Laboratory data

Measurements on Al13Co4 (τ2-Al13Co4 (monoclinic)) yield a monoclinic angle β of 107.97 °.